Experimental results

composition & method & magnetic order \\
\hline
Nd0.5Sr0.5MnO3 (Pnma, orthorhombic perovskite, below 115 K; ferromagnetic from 115 to 263 K) & experiment & antiferromagnetic \\
MnPSe3 (antiferromagnetic within layers) & experiment & antiferromagnetic \\
URhSi (Pnma, powder, TiNiSi type, collinear, moments parallel to c) & experiment & ferromagnetic \\
Cr (sinusoidally modulated moment) & experiment & antiferromagnetic \\